Values from experiment

Experiments find that Pb3Mg3TeO6(PO4)2 (P321, trigonal, X-ray density) has a density of 5.8 g/cm³.

Experiment gives Ba8Al16Ge30 (Pm-3n, type-I clathrate) a density of 4.8 g/cm³.

Experiments find that KO2 has a density of 2.1 g/cm³.

Experiments find that TlLa5S8 (I-43d, Th3P4 type) has a density of 5.6 g/cm³.

Experiment gives Li2SiO3 (amorphous) a density of 2.3 g/cm³.

Experiment gives TeO2 (tetragonal, X-ray density, 298 K) a density of 6 g/cm³.

Experiment gives CuNd3GeSe7 (hexagonal, calculated from X-ray cell) a density of 6.4 g/cm³.

Experiment gives Na2B5O8(OH)(H2O) (P21/c, biringuccite, X-ray density) a density of 2.3 g/cm³.

Experiments find that Co2Al9 has a density of 3.6 g/cm³.

Experiment gives Te (hexagonal, solid at the melting point, 725 K) a density of 6.1 g/cm³.

Experiments find that SiO2 (amorphous, film, LPCVD from TEOS + O2 at 700 C, contains OH) has a density of 2.2 g/cm³.

Experiments find that ZnIn2Se4 (tetragonal, directly measured) has a density of 5.4 g/cm³.

Experiment gives NaCa2Si4O10F (P-1, agrellite) a density of 2.9 g/cm³.

Experiments find that FeSe (hexagonal, 298 K) has a density of 6.7 g/cm³.

Experiments find that MgSnCl6(H2O)6 has a density of 2.1 g/cm³.

Experiment gives Gd (P63/mmc, hcp) a density of 7.9 g/cm³.